Task: give the experimental result for CdS.
Answer: microindentation hardness 1.2 GPa

Task: give the experimental result for SiC ((0001) face, 6H, Berkovich indenter, facets parallel to <11-20>, 295 K).
Answer: microindentation hardness 34.9 GPa

Q: What microindentation hardness has been measured for Si (Fd-3m, diamond)?
A: 11.282 GPa.

Q: What microindentation hardness has been measured for AlSb (F-43m, sphalerite)?
A: 4 GPa.